Reported measurements

composition & method & static permittivity \\
\hline
SiO2 (amorphous, film, wet thermal oxide, at 1 MHz) & experiment & 3.9 \\
Ca0.04La0.64TiO3 (ceramic, orthorhombic double perovskite, microwave frequency, annealed in oxygen) & experiment & 90 \\
Sr3ZnNb2O9 (ceramic, perovskite, at 9.2 GHz) & experiment & 40 \\
Dy2O3 & experiment & 14 \\
SmTaTi0.9Zr0.1O6 (ceramic, microwave) & experiment & 35.8 \\
KH2PO4 (low frequency, along c) & experiment & 21 \\
RbBr & experiment & 5.16 \\
KAlSi3O8 (orthoclase, microwave or radio frequency) & experiment & 7 \\
Ag0.5In1.5Te2.5 (298 K) & experiment & 17 \\
AlN (bulk, average value) & experiment & 8.9 \\
(NH4)2BeF4 (at 100 kHz, along b, 293 K) & experiment & 8.8 \\
Al2O3 (α (sapphire), at 1 MHz, along c, 298 K) & experiment & 11.5 \\
(NH4)H2PO4 (tetragonal, along c, 298 K) & experiment & 15.3 \\
FeO(OH) (goethite) & experiment & 11.7 \\
Al2O3 (R-3c, sapphire, microwave, along c) & experiment & 11.6 \\
SiO2 (alpha quartz, at 1 MHz) & experiment & 4.8 \\
SiO2 (quartz) & experiment & 4.68 \\
GaAs (microwave substrate material) & experiment & 12.9 \\
InP (zincblende, 298 K) & experiment & 12.6 \\
Y2O3 (ceramic, cubic) & experiment & 11.8 \\
Pb0.8Sn0.2Te & experiment & 428 \\
CaMoO4 (ceramic, microwave, sintered with Y2O3-Li2O aid at 775 C) & experiment & 9.5 \\
BaTiO3 (ceramic, tetragonal perovskite, poled, free (constant stress), along poling axis) & experiment & 1700 \\
Li2B4O7 (clamped (constant strain), along c) & experiment & 8.15 \\
C (Fd-3m, diamond) & experiment & 5.75 \\
((Pb0.5Ca0.5)0.92La0.08)(Fe0.5Nb0.5)O3 (ceramic, at microwave frequency) & experiment & 90.8 \\
RbHSO4 (component 22, at 100 kHz, along b, 298 K) & experiment & 8 \\
LiNbO3 (film, (006)-textured sputtered film on Pt/Si, along c) & experiment & 30 \\
Gd2O3 (film, approximate value, epitaxial (110) film on GaAs (100)) & experiment & 10 \\
PbTm0.5Nb0.5O3 (ceramic, approximate value, antiferroelectric phase, 298 K) & experiment & 100 \\
Ta2O5 (film, anodic oxide film) & experiment & 27 \\
Li0.5Nd0.5TiO3 (ceramic, microwave frequency) & experiment & 75 \\